Laboratory data

By experiment, one obtains for Ti (Im-3m, β (bcc), high-temperature range of non-Arrhenius data, single-process fit, for Ni, 1673 to 1923 K) a diffusion prefactor D0 of 0.29 cm²/s.